Measured properties

[measured] GdCu2Si2 (simple collinear): magnetic order = antiferromagnetic
[measured] UGaPt (P-62m, Fe2P type): magnetic order = ferromagnetic
[measured] GdMo6S8 (R-3, Chevrel phase, rhombohedral): magnetic order = antiferromagnetic
[measured] Sr2MgReO6 (I4/m, double perovskite): magnetic order = antiferromagnetic
[measured] ErRh4B4 (below 0.75 K, nonsuperconducting state): magnetic order = ferromagnetic
[measured] Gd4.5Pr0.5Si3.2Sn0.8 (Pnma, polycrystal, Gd5Si4 type orthorhombic, observed just below Curie temperature; minor GdSi-type phase present): magnetic order = ferromagnetic
[measured] USb (Fm-3m, rocksalt, 3-k structure): magnetic order = antiferromagnetic
[measured] Ba2Zn2Fe12O22 (Y-type hexagonal ferrite): magnetic order = ferrimagnetic